compound, source, refractive index
"LiH2PO3 (at 435 nm, least principal value)", experimental, 1.548
"Ca3(PO4)2 (at 589 nm, least principal value)", experimental, 1.588
Gd (at 488 nm), experimental, 1.65
BaF2 (infrared window material), experimental, 1.46
"LaBr3 (at 380 nm, Ce-doped)", experimental, 2.31
"S (at 467 nm, α, orthorhombic, least principal value)", experimental, 2.012
"CeAl3(PO4)2(OH)6 (at 589 nm, florencite, natural mineral, Brazil, in the basal plane)", experimental, 1.68
"Y2O3 (ceramic, at 587.6 nm)", experimental, 1.914